Values from experiment

Cl2 (solid, intramolecular bond in solid, for Cl-Cl, 100 K) by measurement -> bond length 2 Å
Cd2V2O7 (C2/m, terminal O, for V-O) by measurement -> bond length 1.7 Å